Experimental results

composition & method & density [g/cm³] \\
\hline
Al2Si2O5(OH)4 (triclinic) & experiment & 2.59 \\
Mg3Cr2(SiO4)3 (Ia-3d, knorringite (garnet)) & experiment & 3.83 \\
Cu3AsSe4 (sphalerite, experimental) & experiment & 5.61 \\
YAlO3 (perovskite, Ce-doped scintillator) & experiment & 5.37 \\
KAl4(AsO4)3(OH)4(H2O)6.5 (P-43m, alumopharmacosiderite, calculated from X-ray cell) & experiment & 2.676 \\
Ca2Al2FeOH(SiO4)3 (epidote) & experiment & 3.44 \\
BeO (β, tetragonal, theoretical density of high-temperature phase) & experiment & 2.69 \\
Pb2As2S5 (dufrénoysite) & experiment & 5.41 \\
CaCrO4 (I41/amd, chromatite, from unit cell) & experiment & 3.142 \\
Ga2Te3 (α, 300 K) & experiment & 5.57 \\
NaNO2 & experiment & 2.164 \\
KCs2MnF6 (I4/mmm, powder) & experiment & 4.24 \\
Al2O3 (ceramic, submicron grains) & experiment & 3.986 \\
PtSn (P63/mmc, niggliite, nickeline structure) & experiment & 13.18 \\
ZrCl4 (monoclinic, 288 K) & experiment & 2.803 \\
Na2S (cubic) & experiment & 1.86 \\
LuN & experiment & 11.592 \\
Cs4SnS4(H2O)3 (orthorhombic, calculated from X-ray cell) & experiment & 3.556 \\
Sn (I41/amd, film, white tin, 99% of bulk density, film 0.5-1.1 um thick) & experiment & 7.2 \\
Ni0.8Fe0.2 (film, 29.3 nm film on glass) & experiment & 8.49 \\
GeTe & experiment & 6.2 \\
Ce70Al10Ni10Cu10 (amorphous, bulk metallic glass) & experiment & 6.67 \\
Ca2.34Mn0.36Fe0.3Si3O9 (P-1, bustamite) & experiment & 3.116 \\
Mg6Fe(CO3)(OH)13(H2O)4 (P63/mmc, brugnatellite, measured specific gravity) & experiment & 2.14 \\